Experimental results

## C (at 1e+06 nm, diamond, at 300 GHz, partly sample-dependent)
Lab-measured results
extinction coefficient: 0.0005

## Sb (at 656 nm, bulk metal)
Lab-measured results
extinction coefficient: 4.44